{"formula": "BaTiO3 (cubic perovskite, visible light, above 120 C)", "source": "measured", "refractive index": 2.43}
{"formula": "NaHSO4 (at 589 nm, least principal value)", "source": "measured", "refractive index": 1.43}
{"formula": "SiO2 (at 546 nm, quartz, along c, 273 K)", "source": "measured", "refractive index": 1.5559}
{"formula": "NaKPt(CN)4(H2O)3 (at 589 nm, greatest principal value)", "source": "measured", "refractive index": 1.9}